Values from experiment

Experiment gives Ag (for Ag) an activation energy of diffusion of 46 kcal/mol.

Experiment gives Sn (for Sn, in the basal plane, 433 to 499 K) an activation energy of diffusion of 25 kcal/mol.